Reported measurements

Measurements on Fe2O3 (γ, spinel, approximate, vacancies ordered) yield a Curie temperature of 856 K.

By experiment, one obtains for Fe75Cr10B15 (amorphous) a Curie temperature of 287 K.